Energy gap
- CsCdCeSe₃: 2.4 eV
- caesium fluoride (CsF): 9.9 eV